Q: What Vickers hardness has been measured for TiB1.9 (film, approximate value and composition, DC magnetron sputtered, 8 um on high-speed steel, 0.5 N load)?
A: 62.5 GPa.

Q: What Vickers hardness has been measured for MoS2 (hexagonal, edge plane)?
A: 8.82 GPa.

Q: What Vickers hardness has been measured for Si3N4 (β)?
A: 30 GPa.

Q: What Vickers hardness has been measured for Ti3SiC2 (ceramic)?
A: 5 GPa.

Task: give the experimental result for Ti2AlC.
Answer: Vickers hardness 2.8 GPa

Task: give the experimental result for EuB6 (flux-grown, load 980 mN).
Answer: Vickers hardness 24.03 GPa

Q: What Vickers hardness has been measured for Al2O3 (R-3c, sapphire, 1 kgf load)?
A: 17.4 GPa.

Task: give the experimental result for TaC (ceramic).
Answer: Vickers hardness 17 GPa

Q: What Vickers hardness has been measured for Si (175 g load)?
A: 11.7 GPa.

Task: give the experimental result for Si (Fd-3m, diamond cubic, 473 K).
Answer: Vickers hardness 9.3 GPa

Task: give the experimental result for Al2O3 (ceramic, α, purity >99.9%, 500 g load, 298 K).
Answer: Vickers hardness 19.3 GPa

Task: give the experimental result for Al2SiO4F2 (topaz).
Answer: Vickers hardness 12.26 GPa

Q: What Vickers hardness has been measured for Al6Si2O13 (ceramic, mullite, 298 K)?
A: 12 GPa.

Task: give the experimental result for B4.55C (polycrystal, rhombohedral, load 100 gf, dwell 15 s).
Answer: Vickers hardness 37 GPa

Task: give the experimental result for (ZrO2)0.97(Y2O3)0.03 (ceramic, tetragonal, 99.9% dense, grain size 0.95 um, traces of cubic phase).
Answer: Vickers hardness 11.9 GPa

Task: give the experimental result for AlN (P63mc, wurtzite).
Answer: Vickers hardness 17.7 GPa